Nb3Se4 is a metallic conductor, and has no band gap. The band gap of Nb3Si is 0 eV, as it is metallic. What is the band gap of FeNb2O6? It is 2.08 eV. The band gap of NbPRh is 0 eV, as it is metallic.